{"formula": "La0.80Sr0.20MnO3 (ceramic, rhombohedral, porous sintered body, 1173 K)", "source": "measured", "linear thermal expansion coefficient [10⁻⁶/K]": 13.13}
{"formula": "SiO2 (amorphous, fused silica, synthetic silica glass AQ, 323 to 573 K)", "source": "measured", "linear thermal expansion coefficient [10⁻⁶/K]": 0.6}
{"formula": "V (bcc, 296 to 773 K)", "source": "measured", "linear thermal expansion coefficient [10⁻⁶/K]": 9.61}
{"formula": "Mo2C (293 to 973 K)", "source": "measured", "linear thermal expansion coefficient [10⁻⁶/K]": 6.08}
{"formula": "Mn3.25Ga0.525Cu0.225N (Pm-3m, cubic antiperovskite, negative expansion region, below 120 K)", "source": "measured", "linear thermal expansion coefficient [10⁻⁶/K]": -22.8}
{"formula": "YBa2Cu3O7", "source": "measured", "linear thermal expansion coefficient [10⁻⁶/K]": 12.9}
{"formula": "Pb (fcc, 273 to 373 K)", "source": "measured", "linear thermal expansion coefficient [10⁻⁶/K]": 29}
{"formula": "W (300 K)", "source": "measured", "linear thermal expansion coefficient [10⁻⁶/K]": 4.49}
{"formula": "Y (in the basal plane, 297 K)", "source": "measured", "linear thermal expansion coefficient [10⁻⁶/K]": 6}
{"formula": "Cu3Al2", "source": "measured", "linear thermal expansion coefficient [10⁻⁶/K]": 15.1}
{"formula": "Cr0.88Mo0.12 (well-annealed alloy, provisional values, 800 K)", "source": "measured", "linear thermal expansion coefficient [10⁻⁶/K]": 10.6}
{"formula": "Al2O3 (R-3c, corundum)", "source": "measured", "linear thermal expansion coefficient [10⁻⁶/K]": 8.9}
{"formula": "Mn3CoN (polycrystal, antiperovskite, 170 to 250 K)", "source": "measured", "linear thermal expansion coefficient [10⁻⁶/K]": -3.73}
{"formula": "Pd (373 K)", "source": "measured", "linear thermal expansion coefficient [10⁻⁶/K]": 11.9}
{"formula": "Co (P63/mmc, hcp)", "source": "measured", "linear thermal expansion coefficient [10⁻⁶/K]": 12.6}
{"formula": "PbTh(VO4)2 (β, zircon type, tetragonal, along c, 1173 K)", "source": "measured", "linear thermal expansion coefficient [10⁻⁶/K]": 11.3}
{"formula": "Pu (Im-3m, ε (bcc), 763 to 823 K)", "source": "measured", "linear thermal expansion coefficient [10⁻⁶/K]": 36.5}
{"formula": "Ge20Sb15Se65 (amorphous)", "source": "measured", "linear thermal expansion coefficient [10⁻⁶/K]": 14.1}
{"formula": "Al2O3 (ceramic, >99% purity, sintered)", "source": "measured", "linear thermal expansion coefficient [10⁻⁶/K]": 8}
{"formula": "CsI (298 to 323 K)", "source": "measured", "linear thermal expansion coefficient [10⁻⁶/K]": 50}
{"formula": "Fe2SiO4 (olivine, mean over high-temperature range, along b)", "source": "measured", "linear thermal expansion coefficient [10⁻⁶/K]": 9.5}
{"formula": "Nb2Be17 (mean, 80-1200 F, 300 to 922 K)", "source": "measured", "linear thermal expansion coefficient [10⁻⁶/K]": 13.1}
{"formula": "GaN (P63mc, wurtzite, along a, 250 to 600 K)", "source": "measured", "linear thermal expansion coefficient [10⁻⁶/K]": 5}
{"formula": "LaTi2Al9O19 (1673 K)", "source": "measured", "linear thermal expansion coefficient [10⁻⁶/K]": 11.2}